{"formula": "Al2O3 (at 700 nm, α, ruby, lightly Cr3+ doped, in the basal plane)", "source": "experimental", "refractive index": 1.763}
{"formula": "GaP (at 71800 nm)", "source": "experimental", "refractive index": 3.3922}
{"formula": "KNbO3 (perovskite, orthorhombic mm2, along c)", "source": "experimental", "refractive index": 2.212}
{"formula": "(NH4)2SO4 (at 589 nm, mascagnite, least principal value)", "source": "experimental", "refractive index": 1.52}
{"formula": "Ba2NaNb5O15 (Cmm2, at 1064.2 nm, orthorhombic tungsten bronze, least principal value, 303 K)", "source": "experimental", "refractive index": 2.17}
{"formula": "FeSi2 (film, at 1549.8 nm, defect CsCl, metallic phase, epitaxial on Si)", "source": "experimental", "refractive index": 4.863}
{"formula": "CaCO3 (R-3c, at 257 nm, calcite, in the basal plane)", "source": "experimental", "refractive index": 1.7604}
{"formula": "CaSO4 (Cmcm, at 687 nm, anhydrite, Fraunhofer B line, least principal value, 291 K)", "source": "experimental", "refractive index": 1.5667}
{"formula": "CsClO4 (at 589 nm, orthorhombic, least principal value, 298 K)", "source": "experimental", "refractive index": 1.4752}
{"formula": "Ca2SiO4 (at 589 nm, α', α'L and α'H not distinguished, least principal value)", "source": "experimental", "refractive index": 1.715}
{"formula": "CaCO3 (R-3c, calcite, green light, in the basal plane)", "source": "experimental", "refractive index": 1.662}
{"formula": "Be2SiO4 (phenakite)", "source": "experimental", "refractive index": 1.7}
{"formula": "CsBr (at 20000 nm)", "source": "experimental", "refractive index": 1.64}
{"formula": "CsI (at 589 nm)", "source": "experimental", "refractive index": 1.8}
{"formula": "Mn3B7O13Cl (at 589 nm, chambersite, birefringent, single value)", "source": "experimental", "refractive index": 1.73}
{"formula": "VO2 (film, at 633 nm, semiconducting state, 298 K)", "source": "experimental", "refractive index": 3.56}
{"formula": "TiO2 (P42/mnm, at 589 nm, rutile, middle principal value)", "source": "experimental", "refractive index": 2.621}
{"formula": "RbTiOAsO4 (at 1064 nm, greatest principal value, 293 K)", "source": "experimental", "refractive index": 1.8846}
{"formula": "ZnO (at 450 nm, uniaxial crystal, along c)", "source": "experimental", "refractive index": 2.123}
{"formula": "Ca5(AsO3OH)2(AsO4)2(H2O)9 (P21/c, at 589 nm, guerinite, greatest principal value)", "source": "experimental", "refractive index": 1.582}
{"formula": "AgCl (at 632 nm)", "source": "experimental", "refractive index": 2.05}
{"formula": "Zn3(AsO4)2(H2O)8 (at 589 nm, koettigite, middle principal value)", "source": "experimental", "refractive index": 1.638}
{"formula": "K2Si4O9(H2O) (at 589 nm, middle principal value)", "source": "experimental", "refractive index": 1.53}
{"formula": "TeO2 (n_infinity, electronic long-wavelength limit, along c)", "source": "experimental", "refractive index": 2.32}
{"formula": "SiO2 (amorphous, average over visible light)", "source": "experimental", "refractive index": 1.46}
{"formula": "Al2O3 (rhombohedral, anisotropic)", "source": "experimental", "refractive index": 1.77}
{"formula": "(NH4)2Co(SO4)2(H2O)6 (at 589 nm, middle principal value)", "source": "experimental", "refractive index": 1.4955}
{"formula": "SrSe (at 589 nm)", "source": "experimental", "refractive index": 2.22}
{"formula": "K2SeO4 (at 589 nm, orthorhombic, greatest principal value, 298 K)", "source": "experimental", "refractive index": 1.545}
{"formula": "CaFeSi2O6 (at 589 nm, hedenbergite, least principal value)", "source": "experimental", "refractive index": 1.721}
{"formula": "BeAl2O4 (at 589 nm, greatest principal value)", "source": "experimental", "refractive index": 1.756}
{"formula": "Mg2Al4Si5O18 (at 589 nm, indialite, in the basal plane)", "source": "experimental", "refractive index": 1.541}